Measured properties

According to lab measurements, HgO (Pnma, montroydite, 298 K) has a density of 11.21 g/cm³.
According to lab measurements, Fe5(PO4)4(OH)2(H2O)2 (P2/c, giniite, calculated from X-ray cell) has a density of 3.42 g/cm³.
According to lab measurements, InSe (P63/mmc, hexagonal) has a density of 5.55 g/cm³.
In the laboratory, CuCr2O7(H2O)2 shows a density of 2.286 g/cm³.
According to lab measurements, AlB12 (α, tetragonal) has a density of 2.58 g/cm³.
In the laboratory, KAlSi3O8 (sanidine (monoclinic, disordered), 293 K) shows a density of 2.57 g/cm³.
In the laboratory, Os (hcp, 0 K) shows a density of 22.66 g/cm³.
According to lab measurements, TaP (NbAs type) has a density of 10.9 g/cm³.
According to lab measurements, As (Cmce, arsenolamprite (orthorhombic, black phosphorus type), calculated from X-ray cell, natural mineral) has a density of 5.577 g/cm³.
According to lab measurements, Pb5Ge3O11 has a density of 7.33 g/cm³.
In the laboratory, Ca3Fe2Si3O12 (andradite) shows a density of 3.86 g/cm³.
In the laboratory, KMg2B11O19(H2O)9 (kaliborite) shows a density of 2.128 g/cm³.
According to lab measurements, UB12 (Fm-3m, cubic, X-ray density) has a density of 5.825 g/cm³.
According to lab measurements, Na2Mg3Si6O16(H2O)8 (loughlinite) has a density of 2.165 g/cm³.
According to lab measurements, CuS has a density of 4.671 g/cm³.
In the laboratory, Cu2O (Cu2O type, X-ray density, 293 K) shows a density of 6.1 g/cm³.
In the laboratory, Ca3Mg3(UO2)2(CO3)6(OH)4(H2O)18 (rabbittite) shows a density of 2.57 g/cm³.
In the laboratory, NH4Cl (Pm-3m, α, CsI type, 293 K) shows a density of 1.526 g/cm³.
According to lab measurements, Ca12Al2Si18O51(H2O)18 (tacharanite) has a density of 2.33 g/cm³.
According to lab measurements, Ca3SiO5 (hatrurite, 298 K) has a density of 3.139 g/cm³.
According to lab measurements, Al2V10O28(H2O)22 (Cmme, powder, calculated from measured cell) has a density of 2.23 g/cm³.
According to lab measurements, Ni0.917Sn0.083 (furnace-cooled from 1273 K, 293 K) has a density of 8.9 g/cm³.
In the laboratory, BaMn8O16 (hollandite) shows a density of 4.95 g/cm³.
According to lab measurements, LiF (Fm-3m, NaCl structure, 973 K) has a density of 2.415 g/cm³.
In the laboratory, MgNd6Si2S14 (hexagonal, X-ray density) shows a density of 4.602 g/cm³.
In the laboratory, Al2Si2O5(OH)4 (nacrite) shows a density of 2.627 g/cm³.
In the laboratory, KCl (140 K) shows a density of 2.0166 g/cm³.
In the laboratory, NO (solid, 78 K) shows a density of 1.556 g/cm³.
According to lab measurements, Y (Im-3m, β, bcc, high-temperature phase, actual measurement temperature unclear) has a density of 4.254 g/cm³.
According to lab measurements, BeB2 has a density of 2.42 g/cm³.
According to lab measurements, NaNO3 (solid at melting point, 580 K) has a density of 2.11 g/cm³.
According to lab measurements, Ba3Mn2Fe24O41 (Z-type hexaferrite) has a density of 5.33 g/cm³.